Experimental results

AgNO2 (298 K) by measurement -> heat capacity 19.17 cal/(mol K)